Laboratory data

Task: give the experimental result for Cu7Te5 (rickardite, mean, green light, in air).
Answer: reflectance 25 %

Q: What reflectance has been measured for CaF2 (Fm-3m, at 30000 nm, fluorite, polished surface)?
A: 78 %.